Experimental results

| compound | piezoelectric coefficient e14 [C/m²], experimental |
|---|---|
| La3Ga5SiO14 (langasite) | -0.08 |